Measured properties

According to lab measurements, LiTaO3 (r33, clamped) has a Pockels coefficient of 36 pm/V. According to lab measurements, LiNbO3 (r22) has a Pockels coefficient of 6.8 pm/V. According to lab measurements, LiNbO3 (at 633 nm) has a Pockels coefficient of 31 pm/V. According to lab measurements, SiO2 (at 633 nm, quartz, r11, clamped) has a Pockels coefficient of 0.17 pm/V. According to lab measurements, In0.84Ga0.16As0.34P0.66 (F-43m, at 1320 nm, zincblende, r41) has a Pockels coefficient of 1.4 pm/V. According to lab measurements, RbH2PO4 (largest reported component) has a Pockels coefficient of 16 pm/V. According to lab measurements, CdS (at 630 nm, hexagonal, 6mm, r33, clamped) has a Pockels coefficient of 2.4 pm/V. In the laboratory, LiNbO3 (trigonal, r42) shows a Pockels coefficient of 28 pm/V. In the laboratory, LiNbO3 (at 633 nm, trigonal, r22, unclamped) shows a Pockels coefficient of 6.8 pm/V. According to lab measurements, KNbO3 (at 633 nm, r33) has a Pockels coefficient of 64 pm/V. In the laboratory, NH4H2PO4 (at 633 nm, r63, unclamped, absolute value) shows a Pockels coefficient of 8.6 pm/V. According to lab measurements, K0.95Li0.05Ta0.31Nb0.69O3 (at 633 nm, tetragonal, effective r_c = r33 - (no/ne)^3 r13, low frequency, 298 K) has a Pockels coefficient of 168 pm/V. In the laboratory, Sr0.6Ba0.4Nb2O6 (P4bm, tetragonal tungsten bronze, r13) shows a Pockels coefficient of 47 pm/V. According to lab measurements, RbH2AsO4 (tetragonal (-42m), r63) has a Pockels coefficient of 13 pm/V. According to lab measurements, K1.2Li0.8Nb2O6 (at 633 nm, r13, unclamped) has a Pockels coefficient of 9 pm/V. In the laboratory, LiNbO3 (r33) shows a Pockels coefficient of 32 pm/V. According to lab measurements, LiNbO3 (at 632.8 nm, r33, unclamped, congruent, 298 K) has a Pockels coefficient of 32 pm/V. According to lab measurements, Bi12SiO20 (at 633 nm, r41, unclamped, absolute value) has a Pockels coefficient of 4.1 pm/V. According to lab measurements, LiNbO3 (at 633 nm, r33, congruent composition) has a Pockels coefficient of 32 pm/V. In the laboratory, LiNbO3 (at 633 nm, r51, clamped) shows a Pockels coefficient of 28 pm/V. In the laboratory, KNbO3 (orthorhombic, r13, unclamped) shows a Pockels coefficient of 34 pm/V. In the laboratory, GaP (r41, clamped, constant from 0.56 to 3.39 um) shows a Pockels coefficient of -1 pm/V. According to lab measurements, LiNbO3 (at 632.8 nm, r22, clamped, stoichiometric, 298 K) has a Pockels coefficient of 4.5 pm/V. According to lab measurements, CdTe (at 3390 nm, r231 (r41)) has a Pockels coefficient of 6.8 pm/V.